Values from experiment

- Si (n-type; contact is a silicide of the listed metal, with Er): Schottky barrier for electrons (experimental) 0.39 eV
- Si ((100) face, epitaxial interface, 6-fold, with NiSi2): Schottky barrier for electrons (experimental) 0.4 eV
- Si (n-type, with Au): Schottky barrier for electrons (experimental) 0.74 eV
- BaHf0.5Ti0.5O3 (Pm-3m, film, cubic perovskite, with TiN): Schottky barrier for electrons (experimental) 0.7 eV